Measurements on K3C60 (cubic) yield a superconducting temperature of 18 K.